Laboratory data

By experiment, one obtains for LiNbO3 (R3c) a piezoelectric coefficient e15 of 3.76 C/m². Measurements on BaTiO3 (ceramic, poled, sample I, 298 K) yield a piezoelectric coefficient e15 of 11.6 C/m². Measurements on CdS (P63mc, wurtzite, computed from measured d and elastic constants) yield a piezoelectric coefficient e15 of -0.21 C/m². Measurements on ZnO (hexagonal 6mm) yield a piezoelectric coefficient e15 of -0.59 C/m².